composition & method & heat capacity [cal/(mol K)] \\
\hline
ZrI4 (298 K) & experiment & 30 \\